By experiment, one obtains for BiB3O6 (α) a melting point of 726 °C.
By experiment, one obtains for AgI (α) a melting point of 555 °C.
Measurements on NaMgF3 (congruent) yield a melting point of 1030 °C.
Measurements on Na3ScF6 (congruent) yield a melting point of 894 °C.
By experiment, one obtains for Ga (α, orthorhombic) a melting point of 29.78 °C.
Measurements on GaSb yield a melting point of 705 °C.
By experiment, one obtains for Gd3Sc2Ga3O12 (Ia-3d, garnet) a melting point of 1820 °C.
By experiment, one obtains for NbB2 a melting point of 3050 °C.
Measurements on MgCr2O4 (Fd-3m, spinel) yield a melting point of 2330 °C.
By experiment, one obtains for HfO2 a melting point of 2811 °C.
Measurements on CoGa2O4 (Fd-3m, spinel) yield a melting point of 1825 °C.
By experiment, one obtains for Fe2Al5 (congruent, stoichiometric composition) a melting point of 1171 °C.
Measurements on K4Ge2Se6 yield a melting point of 651 °C.
By experiment, one obtains for FeAl2O4 (hercynite) a melting point of 1780 °C.
By experiment, one obtains for KHSO4 a melting point of 210 °C.
Measurements on (NPF2)4 yield a melting point of 30.5 °C.
Measurements on SrTiO3 (cubic perovskite) yield a melting point of 2060 °C.
By experiment, one obtains for FeSi2 (melting maximum of solid solution near FeSi2) a melting point of 1220 °C.
By experiment, one obtains for Al a melting point of 660 °C.
By experiment, one obtains for XeF2 (solid) a melting point of 129.03 °C.
By experiment, one obtains for HgTe (cubic) a melting point of 673 °C.
Measurements on Ni3S2 yield a melting point of 790 °C.
By experiment, one obtains for P4S7 a melting point of 308 °C.
Measurements on Cu(NO3)2 (orthorhombic) yield a melting point of 255 °C.